Laboratory data

ReCl3 | measured | cohesive energy 3.65 eV per atom
La | measured | cohesive energy 4.491 eV per atom
InI | measured | cohesive energy 2.35 eV per atom
I (atomization enthalpy of standard state, 298 K) | measured | cohesive energy 1.107 eV per atom
I (sublimation enthalpy to atoms) | measured | cohesive energy 1.107 eV per atom
Al2S3 | measured | cohesive energy 4.59 eV per atom
Mg (hexagonal) | measured | cohesive energy 1.51 eV per atom
Dy | measured | cohesive energy 3.1 eV per atom